Values from experiment

compound, source, linear thermal expansion coefficient [10⁻⁶/K]
"SiO2 (film, approximate, thermal oxide)", measured, 0.35
Bi (273 to 373 K), measured, 13.16
"KAlSi2O6 (Ia-3, cubic (high leucite), approximate, high-temperature phase above 650 C)", measured, 8
"HfScMo2VO12 (orthorhombic, Pbcn setting, along a)", measured, 5.63
"Al6Si2O13 (mullite, mean value)", measured, 5.5
"Al2O3 (sapphire, in the basal plane, 298 to 1273 K)", measured, 8.31
"Ti (P63/mmc, hcp)", measured, 9
"WC (hexagonal, along a, 298 K)", measured, 5
"Bi2Te3 (in the basal plane, 600 K)", measured, 17
TiC (fcc), measured, 7.7
"Bi (polycrystal, cast, 293 to 544 K)", measured, 12.7
"Al2O3 (ceramic, 99.5% Al2O3, 298 to 973 K)", measured, 8